Experimental results

compound, source, band gap [eV]
InP (Fe-doped), lab-measured, 1.35
"InAs (F-43m, zincblende, 300 K)", lab-measured, 0.35
HfO2 (monoclinic), lab-measured, 5.8
CaTaO2N (orthorhombic perovskite), lab-measured, 2.4
"GaAs (F-43m, zincblende, direct, 298 K)", lab-measured, 1.42
"CdTe (F-43m, zincblende, direct)", lab-measured, 1.61
Mo6S3Br6, lab-measured, 1.65
"CdSe (P63mc, wurtzite, direct, 300 K)", lab-measured, 1.75
"AlN (direct, optical absorption, 298 K)", lab-measured, 6.2
"SiC (R3m, 21R, indirect, exciton energy gap, optical absorption, 4.2 K)", lab-measured, 2.85
ZnSe, lab-measured, 2.82
"GaAs0.35Sb0.65 (polycrystal, optical, 300 K)", lab-measured, 0.71